Experimental results

As measured, Li2S (film, 2p, component of mixed surface layer on Li, LiFSI electrolyte, for S) is found to have a core-level binding energy of 160.6 eV.
As measured, Al2O3 (Al 2p3/2, literature value used as energy reference, for Al) is found to have a core-level binding energy of 74.3 eV.
Ho (4p1/2, for Ho) was studied experimentally, and its core-level binding energy equals 345 eV.
BaO (3d5/2, for Ba) was studied experimentally, and its core-level binding energy equals 778.9 eV.
As measured, Mn (2p1/2, for Mn) is found to have a core-level binding energy of 649.4 eV.
As measured, K2SiF6 (F 1s, for F) is found to have a core-level binding energy of 686.8 eV.
Nb2AsC (3d, for Nb) was studied experimentally, and its core-level binding energy equals 202.1 eV.
Bi (5d5/2, for Bi) was studied experimentally, and its core-level binding energy equals 23.8 eV.
As measured, KCl (2p3/2, for K) is found to have a core-level binding energy of 292 eV.
Li2S (powder, S 2p1/2, for S) was studied experimentally, and its core-level binding energy equals 161.7 eV.
As measured, MgO (film, 1s, C 1s at 284.6 eV, at MgO/Co interface, for O) is found to have a core-level binding energy of 530.9 eV.
AgO (3d5/2, for Ag) was studied experimentally, and its core-level binding energy equals 367.4 eV.
As measured, Ni81Fe19 (film, Ni 2p1/2, at interface with AlN, for Ni) is found to have a core-level binding energy of 870 eV.
V (2p1/2, for V) was studied experimentally, and its core-level binding energy equals 521 eV.
As measured, Fe2O3 (2p1/2, for Fe) is found to have a core-level binding energy of 724.3 eV.
SnO (O 1s, average of database entries, for O) was studied experimentally, and its core-level binding energy equals 529.9 eV.
As measured, ZrV2 (2p3/2, relative to Fermi level, for V) is found to have a core-level binding energy of 512.1 eV.
As measured, Na5H2Ag(IO6)2(H2O)16 (3d5/2, for Ag) is found to have a core-level binding energy of 371 eV.
As measured, MoS2 (Mo 3d doublet, higher-energy peak; MoS2 filler in polyimide composite, for Mo) is found to have a core-level binding energy of 232.2 eV.
Co (3p, for Co) was studied experimentally, and its core-level binding energy equals 58.9 eV.
As measured, FeF3 (2p3/2, for Fe) is found to have a core-level binding energy of 714.4 eV.
As measured, Cs (3s1/2, for Cs) is found to have a core-level binding energy of 1217 eV.
Cr2O3 (powder, 1s, C 1s at 285 eV, for O) was studied experimentally, and its core-level binding energy equals 531.1 eV.
As measured, LiMn2O4 (2p3/2, first of three components, for Mn) is found to have a core-level binding energy of 641 eV.
Ru (N3 edge (4p3/2), for Ru) was studied experimentally, and its core-level binding energy equals 43.2 eV.
Pa (5p1/2, for Pa) was studied experimentally, and its core-level binding energy equals 232 eV.
NaI (1s, for Na) was studied experimentally, and its core-level binding energy equals 1074.4 eV.
As measured, Co (2s1/2, for Co) is found to have a core-level binding energy of 926 eV.
Li2CO3 (O 1s, for O) was studied experimentally, and its core-level binding energy equals 531.5 eV.
As measured, Cu (3p1/2, for Cu) is found to have a core-level binding energy of 77.23 eV.
As measured, Ba (4d5/2, for Ba) is found to have a core-level binding energy of 89.9 eV.
As measured, MgO (2p, relative to Fermi level of Mg metal, for Mg) is found to have a core-level binding energy of 51.6 eV.